[lab-measured] CoMnSb (F-43m, C1b): Curie temperature = 478 K
[lab-measured] La0.7Sr0.3MnO3: Curie temperature = 360 K
[lab-measured] BaIrO3: Curie temperature = 175 K
[lab-measured] Pr0.7Ca0.3Mn0.8Cr0.2O3: Curie temperature = 155 K
[lab-measured] Ni0.799Fe0.170Mo0.031: Curie temperature = 673 K
[lab-measured] MnSi (P213, B20, helical (long-pitch spiral) magnetic order): Curie temperature = 29.5 K
[lab-measured] Sr2Mn2CuAs2O2 (ferrimagnetic ordering of both sublattices): Curie temperature = 95 K
[lab-measured] Cd0.776Cr0.224Te (F-43m, film, zinc-blende, approximate value): Curie temperature = 150 K